Experimental results

## SmOs4Sb12
Measured results
Curie temperature: 2.6 K

## Cd0.5Fe0.5Cr2S4
Measured results
Curie temperature: 140 K

## CuFe2O4 (spinel)
Measured results
Curie temperature: 758 K

## Er (transition to conical ferromagnetic order)
Measured results
Curie temperature: 20 K

## Gd82Rh18 (amorphous, melt-spun ribbon)
Measured results
Curie temperature: 111 K

## Sr1.95Eu0.05FeMoO6 (I4/m, tetragonal double perovskite, 16.39% Fe/Mo antisite defects)
Measured results
Curie temperature: 397 K

## Fe92Sc8 (amorphous)
Measured results
Curie temperature: 100 K

## Fe85Ni5Zr10 (amorphous)
Measured results
Curie temperature: 306 K

## GdCo3 (crystalline compound)
Measured results
Curie temperature: 612 K

## CrO2 (film, 1.3 um film)
Measured results
Curie temperature: 391 K

## EuO
Measured results
Curie temperature: 69 K

## Ba2FeMoO6
Measured results
Curie temperature: 308 K

## DyCu3Fe4O12 (perovskite, ferrimagnetic, approximate)
Measured results
Curie temperature: 240 K

## Ni2Mn1.4In0.56Si0.04 (polycrystal, austenite, austenite phase, transforms to martensite on cooling)
Measured results
Curie temperature: 307 K

## EuB6 (Pm-3m, earlier studies, single transition seen)
Measured results
Curie temperature: 13 K

## Ca0.5Sr1.5FeReO6 (double perovskite)
Measured results
Curie temperature: 435 K